formula & method & piezoelectric coefficient e33 [C/m²] \\
\hline
Pb0.94Sr0.06Ti0.47Zr0.53O3 (ceramic) & experiment & 15 \\